{"formula": "SiC (ceramic, hot isostatically pressed, 293 K)", "source": "measured", "thermal conductivity [W/(m K)]": 220}
{"formula": "Mg (hexagonal, 298 K)", "source": "measured", "thermal conductivity [W/(m K)]": 157}
{"formula": "Re (300 K)", "source": "measured", "thermal conductivity [W/(m K)]": 47.9}
{"formula": "AlN (typical value, not pure single crystal)", "source": "measured", "thermal conductivity [W/(m K)]": 200}